The band gap of CeOs2 is 0 eV, as it is metallic.

Os2Zr is a metal ($E_g$ = 0 eV).

For PrOs4P12, the band gap is zero.

The band gap of OsS2 is 2.0 eV.

What is the band gap of NdOs4As12? It has none, as it is a metal.

RbOs2O6 is a metal, with no band gap.